Experimental results

formula, source, spontaneous polarisation [μC/cm²]
Sr4K2Nb10O30 (298 K), experimental, 25
"Bi4Ti3O12 (Aurivillius, along c)", experimental, 4
KH2PO4 (along c), experimental, 4.8
"PbZr0.52Ti0.48O3 (perovskite, maximum spontaneous polarisation)", experimental, 39
"Pb0.88Ba0.12Zn0.2933Nb0.5867Ti0.12O3 (ceramic, saturation polarisation of ceramic from P-E loop, 298 K)", experimental, 20
"CoCr2O4 (cubic, magnetically induced, below ferroelectric transition)", experimental, 0.0002
YMn2O5 (Pbam), experimental, 0.1
"BaTiO3 (perovskite, saturation polarisation, 296 K)", experimental, 26
"BiFeO3 (perovskite, approximate)", experimental, 100
Bi4Ti3O12 (Fmm2), experimental, 50
"SbSI (minimum value, at the drop near the second-order phase transition)", experimental, 26
"KH2PO4 (ferroelectric phase, along c)", experimental, 4.7